{"formula": "Al", "source": "measured", "Young's modulus [GPa]": 75.2}
{"formula": "Cs (Im-3m, bcc)", "source": "measured", "Young's modulus [GPa]": 1.75}
{"formula": "KI (Fm-3m, rock salt, along [100])", "source": "measured", "Young's modulus [GPa]": 25.5}
{"formula": "Si (Fd-3m, diamond, along [100])", "source": "measured", "Young's modulus [GPa]": 142}
{"formula": "CaF2", "source": "measured", "Young's modulus [GPa]": 103}
{"formula": "B4C (ceramic, hot pressed, typical value)", "source": "measured", "Young's modulus [GPa]": 470}
{"formula": "SiC (F-43m, film, 3C, polycrystalline film on (100) Si, nanoindentation, 298 K)", "source": "measured", "Young's modulus [GPa]": 457}
{"formula": "Cu0.967Sn0.033 (polycrystal, α, annealed, 298 K)", "source": "measured", "Young's modulus [GPa]": 117.4}
{"formula": "W (Im-3m, bcc, monocrystalline filament, 298 K)", "source": "measured", "Young's modulus [GPa]": 402}
{"formula": "Al2O3 (amorphous, film, ALD film on Si substrate)", "source": "measured", "Young's modulus [GPa]": 145}
{"formula": "Al (polycrystal, commercially pure, fine-grained, 298 K)", "source": "measured", "Young's modulus [GPa]": 70.3}
{"formula": "Al (polycrystal, quasistatic, commercial heat-exchanger material, 575 K)", "source": "measured", "Young's modulus [GPa]": 59}
{"formula": "Mg (polycrystal, 293 K)", "source": "measured", "Young's modulus [GPa]": 44.3}
{"formula": "TiB2 (ceramic, hexagonal, hot pressed)", "source": "measured", "Young's modulus [GPa]": 551}
{"formula": "Zr", "source": "measured", "Young's modulus [GPa]": 88}
{"formula": "FeS2 (Pa-3, pyrite, average value, 298 K)", "source": "measured", "Young's modulus [GPa]": 286.8}
{"formula": "BaTiO3", "source": "measured", "Young's modulus [GPa]": 110}
{"formula": "Ti (polycrystal, pure titanium, annealed)", "source": "measured", "Young's modulus [GPa]": 105}
{"formula": "Fe (derived from single-crystal elastic compliances, along [100])", "source": "measured", "Young's modulus [GPa]": 125}
{"formula": "Cu3Al2 (δ, indentation modulus, assumed Poisson ratio 0.30, diffusion couple layer)", "source": "measured", "Young's modulus [GPa]": 174.4}
{"formula": "Sn (tetragonal)", "source": "measured", "Young's modulus [GPa]": 47}
{"formula": "Ni (commercially pure, low carbon)", "source": "measured", "Young's modulus [GPa]": 205}
{"formula": "Fe (approximate)", "source": "measured", "Young's modulus [GPa]": 190}
{"formula": "Cu (99.95% Cu)", "source": "measured", "Young's modulus [GPa]": 117.68}